Measured properties

- Mg3Si2O5(OH)4 (serpentine): static permittivity (lab-measured) 10
- SbSI (along polar axis, constant stress, approximate, along c, 273 K): static permittivity (lab-measured) 2000
- BaTiO3 (amorphous, film, sputtered film): static permittivity (lab-measured) 16
- La3Ga5.5Ta0.5O14 (langasite type, in the basal plane): static permittivity (lab-measured) 18.27
- PbZr0.52Ti0.48O3 (film, DC magnetron sputtered film): static permittivity (lab-measured) 820
- (La0.6667TiO3)0.96(LaAlO3)0.04 (ceramic, perovskite, at microwave frequency): static permittivity (lab-measured) 72
- BaTiO3 (clamped, 250 MHz, along c, 298 K): static permittivity (lab-measured) 80
- LiTaO3 (constant stress (unclamped), in the basal plane): static permittivity (lab-measured) 53